Laboratory data

Task: give the experimental result for AlMn2B2 (Cmmm, AlMn2B2 type, for Mn-B).
Answer: bond length 2.17 Å

Task: give the experimental result for Fe2SiO4 (Pnma, olivine, second Fe site, two of six bonds, for Fe-O).
Answer: bond length 2.088 Å

Q: What bond length has been measured for Cs0.7Na0.3AlSi2O6(H2O)0.3 (pollucite, mean, 12-coordinated Cs, for Cs-O)?
A: 3.48 Å.

Task: give the experimental result for ErBa2Cu3O6.99 (Pmmm, orthorhombic, Cu(2)-O(2), in CuO2 sheet along b, for Cu-O).
Answer: bond length 1.955 Å

Task: give the experimental result for CrF2 (distorted rutile, four short bonds; two more at 2.43 A, for Cr-F).
Answer: bond length 2 Å

Task: give the experimental result for FePO4 (P3121, berlinite type, for Fe-O).
Answer: bond length 1.853 Å

Q: What bond length has been measured for CuBr (for Cu-Br)?
A: 2.46 Å.

Q: What bond length has been measured for Y0.6Pr0.4Ba2Cu3O7 (orthorhombic, Cu(1)-O(4) bond, for Cu-O)?
A: 1.9526 Å.